Laboratory data

Zn (3d, relative to Fermi edge, approximate, for Zn) | lab-measured | core-level binding energy 10.1 eV
Pt(NH3)2Cl2 (Pt 4f7/2, for Pt) | lab-measured | core-level binding energy 73.9 eV